Experimental results

Experiments find that GaAs (along [110]) has a longitudinal speed of sound of 5.15 km/s. Experiment gives CaSO4 (anhydrite) a longitudinal speed of sound of 6.096 km/s. Experiments find that Mg1.86Fe0.14SiO4 (olivine, along [110]) has a longitudinal speed of sound of 8.658 km/s. Experiments find that Ba2YbAlO5 (ceramic) has a longitudinal speed of sound of 4.461 km/s. Experiments find that SrTiO3 (polycrystal, perovskite structure) has a longitudinal speed of sound of 8.03 km/s. Experiment gives CaF2 (Fm-3m, fluorite, Hill average of single-crystal constants, 298 K) a longitudinal speed of sound of 6.655 km/s. Experiments find that Pb (along [100], 293 K) has a longitudinal speed of sound of 2.03 km/s. Experiment gives EuO (Fm-3m, along [110], 78 K) a longitudinal speed of sound of 4.6 km/s. Experiments find that BaSO4 (barite, isotropic polycrystal average) has a longitudinal speed of sound of 4.49 km/s. Experiments find that TlSr2Ca0.5Pr0.5Cu2O7 (ceramic, 1212, corrected for porosity, at 10 MHz, minor 1201 phase present, 80 K) has a longitudinal speed of sound of 3.49 km/s. Experiment gives In2Te3 (film) a longitudinal speed of sound of 2.6 km/s. Experiment gives RbCaF3 (Pm-3m, perovskite, Hill average of measured single-crystal constants, 298 K) a longitudinal speed of sound of 5.028 km/s.